composition & method & melting point [°C] \\
\hline
CsSnI3 & experiment & 451 \\
CdGa3PrSe7 (tetragonal) & experiment & 897 \\